Values from experiment

## Sr3CuNb2O9 (ceramic, tetragonal)
Lab-measured results
ferroelectric Curie temperature: 663 K

## KNbO3 (P4mm, ceramic, tetragonal, tetragonal to cubic, on heating)
Lab-measured results
ferroelectric Curie temperature: 743 K